{"formula": "Pt0.678Rh0.322 (annealed, 20 wt% Rh)", "source": "experimental", "Vickers hardness [kgf/mm²]": 90}
{"formula": "SiO2 ((10-10) face, quartz, at 10 um indent diagonal)", "source": "experimental", "Vickers hardness [kgf/mm²]": 1230}
{"formula": "ZnS (F-43m, zincblende, natural mineral, mean)", "source": "experimental", "Vickers hardness [kgf/mm²]": 198}
{"formula": "Mo2C", "source": "experimental", "Vickers hardness [kgf/mm²]": 1600}
{"formula": "Ag (Fm-3m, fcc)", "source": "experimental", "Vickers hardness [kgf/mm²]": 25}
{"formula": "SiC", "source": "experimental", "Vickers hardness [kgf/mm²]": 2800}
{"formula": "(ZrO2)0.97(Y2O3)0.03 (ceramic, tetragonal, hot isostatically pressed)", "source": "experimental", "Vickers hardness [kgf/mm²]": 1330}
{"formula": "Zr0.8Yb0.2O1.9 (Fm-3m, polycrystal, cubic fluorite, arc-melted, 50 g load, nominal composition)", "source": "experimental", "Vickers hardness [kgf/mm²]": 1450}